## MgTi2O5 (orthorhombic)
Lab-measured results
melting point: 1645 °C

## ScPd (Pm-3m, CsCl type, approximate)
Lab-measured results
melting point: 1550 °C

## Zn (hcp)
Lab-measured results
melting point: 419.4 °C

## Fe5Ge3 (NiAs type, congruent)
Lab-measured results
melting point: 1170 °C

## UO2(NO3)2(H2O)6 (Cmcm)
Lab-measured results
melting point: 59.5 °C

## NiI2 (approximate, in sealed tube)
Lab-measured results
melting point: 780 °C

## MgO (Fm-3m, rock-salt, congruent)
Lab-measured results
melting point: 2827 °C

## KClO3
Lab-measured results
melting point: 370 °C

## Tl3VS4 (I-43m)
Lab-measured results
melting point: 505 °C

## Ho
Lab-measured results
melting point: 1472 °C

## H6TeO6 (monoclinic)
Lab-measured results
melting point: 136 °C

## F2 (solid)
Lab-measured results
melting point: -219 °C

## Cs3CeCl6 (β)
Lab-measured results
melting point: 800 °C

## KH (Fm-3m, rock salt)
Lab-measured results
melting point: 619 °C

## HIO2F4
Lab-measured results
melting point: 36 °C

## Sm2O3 (approximate)
Lab-measured results
melting point: 2300 °C

## COS
Lab-measured results
melting point: -138.8 °C

## Co (Fm-3m, fcc)
Lab-measured results
melting point: 1493 °C

## PuF6
Lab-measured results
melting point: 51.59 °C

## U5Sn4
Lab-measured results
melting point: 1500 °C

## Y5Ge3
Lab-measured results
melting point: 1800 °C

## AgGaSe2 (approximate)
Lab-measured results
melting point: 850 °C

## UO2(NO3)2(H2O)6 (rhombic)
Lab-measured results
melting point: 60.2 °C

## K2ZrI6
Lab-measured results
melting point: 674 °C